Experimental results

[experimental] Pd3HgTe3 (at 650 nm, temagamite, R1): reflectance = 57 %